{"formula": "TiB (orthorhombic, theoretical (X-ray) density)", "source": "lab-measured", "density [g/cm³]": 4.56}
{"formula": "TaC (theoretical (fully dense))", "source": "lab-measured", "density [g/cm³]": 14.48}
{"formula": "HgS (α, hexagonal)", "source": "lab-measured", "density [g/cm³]": 8.1}
{"formula": "Cs2Sn3S11 (monoclinic, X-ray density)", "source": "lab-measured", "density [g/cm³]": 3.254}